The gap of CsCuS6 (2.2 eV) is narrower than that of CsNdTa2O7 (4.4 eV).